Measured properties

When Fe (δ, for S, 1673 to 1733 K) is measured, the activation energy of diffusion is 203 kJ/mol.
When Mo (polycrystal, for U, 1773 to 2273 K) is measured, the activation energy of diffusion is 319.9 kJ/mol.